Laboratory data

formula	defect level below the conduction band (measured) [meV]
GaAs (donor, Ga site, for Si)	5.8